Laboratory data

[experimental] KB5O8(H2O)4 (orthorhombic, clamped, along b): static permittivity = 4.6
[experimental] Ba0.5Sr0.5TiO3 (film, at 1 MHz, sol-gel film, planar capacitor, 298 K): static permittivity = 2714